Values from experiment

## Li (for Ag, 340 to 433 K)
Experimental results
diffusion prefactor D0: 0.37 cm²/s

## Na (for Au, 274 to 350 K)
Experimental results
diffusion prefactor D0: 0.00033 cm²/s

## Ni75.9Al24.1 (Pm-3m, L1_2, for Ti)
Experimental results
diffusion prefactor D0: 8600 cm²/s

## Au (for Ag, 1046 to 1312 K)
Experimental results
diffusion prefactor D0: 0.08 cm²/s